{"formula": "Cs4Pu(SO4)4(H2O)2", "source": "lab-measured", "unit cell": "a = 18.642 Å, b = 10.488 Å, c = 20.445 Å"}
{"formula": "ThBi2 (P4/nmm, C38 (Cu2Sb type))", "source": "lab-measured", "unit cell": "a = 4.495 Å, c = 9.308 Å"}
{"formula": "PbFe12O19 (P63/mmc, magnetoplumbite, along a, 298 K)", "source": "lab-measured", "unit cell": "a = 5.877 Å"}
{"formula": "NaNbO3 (orthorhombic perovskite, 298 K)", "source": "lab-measured", "unit cell": "b = 15.516 Å, c = 5.503 Å"}